Values from experiment

formula & method & melting point [K] \\
\hline
CuAlTe2 (I-42d, chalcopyrite) & experiment & 1137 \\
U (approximate value) & experiment & 1405 \\
Na2MoO4 & experiment & 960.15 \\
Ta2O5 (orthorhombic) & experiment & 2153 \\
Mo2C & experiment & 2843 \\